Values from experiment

compound, source, density [g/cm³]
NpBr3 (given as specific gravity), measured, 6.62
Fe3O4 (magnetite), measured, 5.175